When Zn3GaInS6 (hexagonal) is measured, the unit cell is a = 15.4 Å, c = 12.4 Å. Researchers measured Na0.3TiS2 (R-3m) and found that its unit cell is a = 3.406 Å, c = 38.2 Å.